K2S4O6 (298 K) | measured | formation enthalpy -1770 kJ/mol
ReCl5 (298 K) | measured | formation enthalpy -373 kJ/mol
CaSO4(H2O)0.5 (α, coarse-crystalline, 298 K) | measured | formation enthalpy -1580 kJ/mol
CdF2 (cubic, 298 K) | measured | formation enthalpy -700 kJ/mol